## MgO (at 656 nm, 296 K)
Experimental results
refractive index: 1.7336

## Mg3.5Al9Si1.5O20 (P21/c, at 589 nm, sapphirine, natural crystal, about 4% of Mg replaced by Fe, least principal value)
Experimental results
refractive index: 1.7055

## Ta2O5 (amorphous, film, at 630 nm, annealed at 600 C)
Experimental results
refractive index: 2.01

## MnWO4 (at 589 nm, huebnerite, least principal value)
Experimental results
refractive index: 2.15

## Al2O3 (R-3c, at 10000 nm, corundum, absorbing region, 1773 K)
Experimental results
refractive index: 1.06

## LiNbO3 (at 589 nm, in the basal plane, 293 K)
Experimental results
refractive index: 2.304

## LiF (at 17860 nm)
Experimental results
refractive index: 0.161

## Be3SiO4(OH)2(H2O) (at 589 nm, beryllite, greatest principal value)
Experimental results
refractive index: 1.56

## Fe2(MoO4)3(H2O)8 (at 589 nm, ferrimolybdite, least principal value)
Experimental results
refractive index: 1.78

## (NH4)4Th(NCS)8(H2O)2 (at 589 nm, greatest principal value)
Experimental results
refractive index: 1.74

## Al0.2Ga0.8As (at 870 nm, read from a graph)
Experimental results
refractive index: 3.46

## KH2PO4 (tetragonal, ordinary ray, zero field, in the basal plane)
Experimental results
refractive index: 1.51

## Ta2O5 (alpha, wavelength not clearly stated, middle principal value)
Experimental results
refractive index: 2.3

## Ge (infrared transmission band)
Experimental results
refractive index: 4

## ZnS (P63mc, at 671 nm, wurtzite, artificial crystals, along c)
Experimental results
refractive index: 2.35

## S (at 589 nm, biaxial crystal, middle principal value)
Experimental results
refractive index: 2.043

## Al2(SO4)3(H2O)18 (at 589 nm, middle principal value, 293 K)
Experimental results
refractive index: 1.476

## MgSO4(H2O)7 (at 589 nm, least principal value, 293 K)
Experimental results
refractive index: 1.4323

## Si0.8H0.2 (amorphous, film, at 2480 nm, a-Si:H, reactively sputtered, 20 at.% H, about 10% voids, approximate)
Experimental results
refractive index: 3

## Al2O3 (R-3c, at 589 nm, corundum, natural ruby, Hainan, in the basal plane)
Experimental results
refractive index: 1.7625

## LaAl3(AsO4)2(OH)6 (at 589 nm, along c)
Experimental results
refractive index: 1.75

## RbI (at 589.3 nm)
Experimental results
refractive index: 1.65

## TiO2 (at 589 nm, orthorhombic, middle principal value, 298 K)
Experimental results
refractive index: 2.586

## KCl (at 4000 nm)
Experimental results
refractive index: 1.47

## ZnSe (IR window material)
Experimental results
refractive index: 2.43

## Ca1.7Mg0.3SiO4 (at 589 nm, greatest principal value)
Experimental results
refractive index: 1.725

## Ba(UO2)2(PO4)2(H2O)8 (P42/n, at 589 nm, meta-uranocircite I, along c)
Experimental results
refractive index: 1.615

## MgO (at 488 nm)
Experimental results
refractive index: 1.747

## ZnS (at 589 nm, mean index, pigment)
Experimental results
refractive index: 2.37

## ZnS (at 589 nm, α, hexagonal, greatest principal value)
Experimental results
refractive index: 2.378

## NaTh(NO3)5(H2O)8.5 (at 589 nm, greatest principal value)
Experimental results
refractive index: 1.609

## Y2O3 (ceramic, at 587.6 nm)
Experimental results
refractive index: 1.916